compound, source, shear modulus [GPa]
Pt (fcc), measured, 61.2
"MgAl2O4 (isotropic average from single-crystal moduli, 500 K)", measured, 106
"Al2O3 (ceramic, 99.5% alumina, >99% dense, microwave-annealed 1400 C, 40 mm tile)", measured, 150.5
"NaCl (Fm-3m, rock salt, Hill average of measured single-crystal constants, 298 K)", measured, 14.76
"Ir (Fm-3m, fcc)", measured, 210
Fe3Al2(SiO4)3 (almandine), measured, 95.4
"Al (polycrystal, cast)", measured, 23.44
"Si (apparently single-crystal C44, not polycrystal average)", measured, 79
Ti3AlC2, measured, 124
B4C (ceramic), measured, 197.2
"SiO2 (amorphous, fused silica, 298 K)", measured, 33
"SrCl2 (Fm-3m, fluorite, isotropic Hill average from single-crystal elastic constants, 300 K)", measured, 14.34
"Sc (P63/mmc, α, close-packed hexagonal, 300 K)", measured, 29.1
Y (hcp), measured, 25.4
"Zn (polycrystal, wrought, commercial purity)", measured, 42
"LiH (polycrystal, 7Li isotope, 298 K)", measured, 35
B13C2, measured, 203
"SiO2 (amorphous, vitreous, 298 K)", measured, 31.1
MgF2 (P42/mnm), measured, 53.9
"Fe (polycrystal, 293 K)", measured, 82
"CsI (polycrystal, cubic, 293 K)", measured, 7.1
"Ti (polycrystal, hcp, Hill average of single-crystal constants)", measured, 43.3
"MnO (manganosite, 298 K)", measured, 68.3
LiIO3 (P63), measured, 22.4
"Al2O3 (ceramic, 99.5% alumina, >99% dense, microwave-annealed 1400 C, 50 mm tile)", measured, 150.5
Ca, measured, 7.9
"Zr2.86(N0.88O0.12)4 (I-43d, cubic Th3P4 type, isotropic)", measured, 96
"W (torsion modulus, same maximum and minimum, isotropic)", measured, 152
"SiO2 (quartz, isotropic average)", measured, 44.4
Ti3SiC2 (approximate), measured, 133
"CoSb3 (Im-3, skutterudite, 95% dense, 298 K)", measured, 57
Tl, measured, 2.66